Values from experiment

## Ca3Co4Sn13 (Pr3Rh4Sn13 type, cP40)
Lab-measured results
superconducting temperature: 5.9 K

## Ti (film, 64 nm thick evaporated film, patterned microbridge)
Lab-measured results
superconducting temperature: 0.392 K

## U (Cmcm, polycrystal, α, filamentary superconductivity)
Lab-measured results
superconducting temperature: 1.3 K

## La1.8Sr0.2CuO4 (onset)
Lab-measured results
superconducting temperature: 36.5 K

## Mo (pure, before implantation)
Lab-measured results
superconducting temperature: 0.9 K

## Ti0.70V0.30 (cubic)
Lab-measured results
superconducting temperature: 6.14 K

## Ir1.5Os0.5Y (P63/mmc, MgZn2 type)
Lab-measured results
superconducting temperature: 2.4 K

## NbN (Fm-3m, film, δ (B1), ion-beam sputtered, N2 and Kr in second source)
Lab-measured results
superconducting temperature: 11.5 K